Experimental results

Experiments find that Fe (bcc) has a saturation moment per atom of 2.221 μB.
Experiments find that NiFe1.25Al0.75O4 (Fd-3m, spinel, slowly cooled, 0 K) has a saturation moment per atom of 0.0543 μB.